Laboratory data

formula	unit cell (measured)
K3UO2F5 (I41/a)	a = 9.159 Å, c = 18.17 Å
WO2I2 (monoclinic)	a = 17.095 Å, b = 3.899 Å, c = 7.492 Å